Experiment gives NaNbO3 (along a, 298 K) a static permittivity of 76.
Experiment gives BN (ceramic, hexagonal, at 1 MHz, 298 K) a static permittivity of 4.08.
Experiments find that Sr(Li0.24Nb0.72Ti0.04)O3 (ceramic, perovskite, at 9 GHz) has a static permittivity of 40.
Experiment gives SiO2 (quartz, along c, 298 K) a static permittivity of 4.49.
Experiments find that Mg5Ta4O15 (ceramic, at 7.2 GHz) has a static permittivity of 17.
Experiment gives Ba4(Pr0.4Sm0.6)9.333Ti17.25GaO54 (ceramic, orthorhombic tungsten bronze, at microwave frequency) a static permittivity of 78.5.
Experiments find that SrF2 (500 Hz to 100 GHz, 300 K) has a static permittivity of 6.5.
Experiments find that CaSiTiO5 (at 1 MHz, 298 K) has a static permittivity of 45.
Experiment gives Ba0.97La0.03Ti0.985Ca0.015O3 (ceramic, tetragonal perovskite, 298 K) a static permittivity of 2170.
Experiment gives GaP a static permittivity of 11.15.
Experiments find that CaCO3 (R-3c, calcite) has a static permittivity of 7.5.
Experiment gives ZnTiO3 (at 1 MHz) a static permittivity of 20.
Experiments find that Ba0.6Sr0.4TiO3 (film, at 100 kHz, uniform-composition film on Pt-Si, 298 K) has a static permittivity of 176.
Experiments find that LiTaO3 (constant stress (free), in the basal plane) has a static permittivity of 53.
Experiment gives BaTiO3 (at 1 MHz, along c, 298 K) a static permittivity of 168.
Experiment gives TiO2 (P42/mnm, rutile, long-wave electrical value, along c) a static permittivity of 173.